formula, source, refractive index
"Ge (film, at 2000 nm, 298 K)", experimental, 4
K (at 632.8 nm), experimental, 0.05
"Ce(SO4)2(H2O)4 (orange form, greatest principal value)", experimental, 1.8
"Y3Al5O12 (at 1064 nm, about 1% Nd-doped; laser wavelength)", experimental, 1.8